NaCl (at audio frequency, 293 K) | experimental | static permittivity 6.12
Nb2O5 (film, approximate, oxide tunnel barrier on Nb) | experimental | static permittivity 30
HfO2 (film, tetragonal, approximate value, polycrystalline film) | experimental | static permittivity 35
Ca0.8Sm0.1333TiO3 (ceramic, at microwave (GHz) frequency) | experimental | static permittivity 119.3
Mg6Si4O10(OH)8 (serpentine, at 50 Hz) | experimental | static permittivity 10
LaAl10.76Ni0.4Ti0.6O19 (ceramic, at microwave frequency, sintered at 1300 C for 2 h) | experimental | static permittivity 18.1
KH2PO4 (paraelectric, along c, 298 K) | experimental | static permittivity 21.8
LaNbO4 (ceramic, microwave dielectric ceramic) | experimental | static permittivity 19.3